Measured properties

## (N2H5)3CrF6 (for Cr, 298 K)
Measured results
effective paramagnetic moment: 4.3 μB